Laboratory data

CaAlSiN3 (orthorhombic) by measurement -> unit cell a = 9.8 Å
ScNbN2 (P63/mmc, powder, ScMN2-type (inverse MAX phase)) by measurement -> unit cell a = 3.06 Å, c = 10.57 Å
HCa0.5La1.5Nb1.5Ti1.5O10 (powder, CsCa2Nb3O10 type) by measurement -> unit cell a = 3.83 Å, c = 14.39 Å
Ba6Mg23 (Fm-3m, Th6Mn23 type) by measurement -> unit cell a = 15.21 Å
Ga2O3 (Fd-3m, γ) by measurement -> unit cell a = 8.24 Å
Mn3CuN (Pm-3m, Mn4N type, 298 K) by measurement -> unit cell a = 3.91 Å
MnSm3AlS7 (P63) by measurement -> unit cell a = 9.79 Å, c = 6.1 Å
ZnAu3 (R1, tI64) by measurement -> unit cell a = 5.59 Å, c = 33.4 Å